Task: give the experimental result for Na2Co5Mo4Cl4O16 (C2/m, X-ray density).
Answer: density 3.92 g/cm³

Q: What density has been measured for (NH4)6Mo7O24(H2O)4 (P21/c, monoclinic)?
A: 2.871 g/cm³.

Q: What density has been measured for FeAsS (P21/c, arsenopyrite, calculated from cell)?
A: 6.18 g/cm³.

Q: What density has been measured for CuInSnSe4 (tetragonal, experimental)?
A: 5.7 g/cm³.

Task: give the experimental result for Zr (P63/mmc, hcp).
Answer: density 6.49 g/cm³

Q: What density has been measured for KAuBr4(H2O)2?
A: 4.08 g/cm³.

Q: What density has been measured for KV(SO4)2(H2O)12 (cubic, 293 K)?
A: 1.783 g/cm³.

Q: What density has been measured for PH4I (194 K)?
A: 2.821 g/cm³.

Task: give the experimental result for SnSO4 (experimental, not X-ray).
Answer: density 4.21 g/cm³

Task: give the experimental result for MoC (η, hexagonal).
Answer: density 9.15 g/cm³

Q: What density has been measured for NaAgIn2GeS6 (monoclinic, calculated from X-ray cell)?
A: 3.94 g/cm³.

Q: What density has been measured for Ni0.9439Cr0.0561 (furnace-cooled from 1273 K, 293 K)?
A: 8.88 g/cm³.

Q: What density has been measured for Al2CO (wurtzite-type, X-ray density)?
A: 3.09 g/cm³.

Task: give the experimental result for (ZrO2)0.92(Y2O3)0.08 (cubic).
Answer: density 5.9 g/cm³

Task: give the experimental result for Li2Se.
Answer: density 2.83 g/cm³

Task: give the experimental result for MoO2.4F0.6 (Pm-3m, ReO3 type, observed density).
Answer: density 4.11 g/cm³

Task: give the experimental result for Ca2IrH5 (Fm-3m, fluorite-type metal lattice).
Answer: density 4.8 g/cm³

Q: What density has been measured for Cr5Si3?
A: 5.73 g/cm³.

Task: give the experimental result for Cu (Fm-3m, X-ray density).
Answer: density 8.935 g/cm³

Task: give the experimental result for PbO (given as specific gravity).
Answer: density 9.36 g/cm³

Task: give the experimental result for CdSnP2 (chalcopyrite).
Answer: density 4.853 g/cm³

Task: give the experimental result for NbBe12.
Answer: density 2.881 g/cm³

Q: What density has been measured for Y1.5Ce0.5PbSi2S8 (trigonal, calculated from X-ray cell)?
A: 4.0204 g/cm³.

Task: give the experimental result for Al0.38Dy3(Si0.85Al0.15)S7 (hexagonal).
Answer: density 5.298 g/cm³

Q: What density has been measured for MnCl2 (trigonal, 298 K)?
A: 2.977 g/cm³.

Task: give the experimental result for Cu2GeS3 (diamond type).
Answer: density 4.36 g/cm³

Q: What density has been measured for CePO4 (monazite, natural mineral, mixed rare earths)?
A: 5.28 g/cm³.

Task: give the experimental result for ZrO2 (298 K).
Answer: density 5.73 g/cm³

Q: What density has been measured for Rb2MnCl4 (I4/mmm, K2NiF4 type)?
A: 2.97 g/cm³.

Q: What density has been measured for (NH4)2V6O16 (powder)?
A: 3.03 g/cm³.

Q: What density has been measured for Ca10(Si2O7)2(SiO4)Cl2(OH)2 (rustumite)?
A: 2.85 g/cm³.

Q: What density has been measured for C (Fd-3m, diamond, natural mineral, given as specific gravity)?
A: 3.51 g/cm³.